[experimental] CoPt (P4/mmm, ordered tetragonal CuAu(I) type, near-equiatomic composition, uniaxial crystal anisotropy): magnetic anisotropy constant = 5 MJ/m³
[experimental] Ni0.7Co0.004Fe2.2O4 (298 K): magnetic anisotropy constant = -0.001 MJ/m³
[experimental] Co (P63/mmc, hcp, approximate magnetocrystalline anisotropy constant): magnetic anisotropy constant = 0.5 MJ/m³
[experimental] NiFe2O4 (Fd-3m, spinel, K1, 293 K): magnetic anisotropy constant = -0.0065 MJ/m³
[experimental] Ho3Fe5O12 (garnet, 300 K): magnetic anisotropy constant = -0.0005 MJ/m³
[experimental] Al0.105Fe2.877O4 (K1, 290 K): magnetic anisotropy constant = -0.014 MJ/m³
[experimental] Fe3O4 (magnetite, 298 K): magnetic anisotropy constant = -0.01 MJ/m³
[experimental] PbFe12O19 (P63/mmc, magnetoplumbite, 293 K): magnetic anisotropy constant = 0.23 MJ/m³
[experimental] Y2Co14B (2:14:1 structure): magnetic anisotropy constant = -0.8 MJ/m³
[experimental] Ni49.2Mn29.6Ga21.2 (10M martensite, magnitude only, 300 K): magnetic anisotropy constant = 0.14 MJ/m³
[experimental] Mn0.747Fe2.241O4 (200 K): magnetic anisotropy constant = -0.00081 MJ/m³
[experimental] Ni0.482Fe0.518 (cooled at 1.2 C/h, more nearly ordered, 298 K): magnetic anisotropy constant = 0.0003 MJ/m³